Laboratory data

When FeSO4F is measured, the monoclinic angle β is 119.76 °. When Fe2(SO4)3(H2O)7.25 (kornelite) is measured, the monoclinic angle β is 96.8 °.